Values from experiment

Experiments find that Bi2S3 (along c, 300 K) has an electronic permittivity of 13.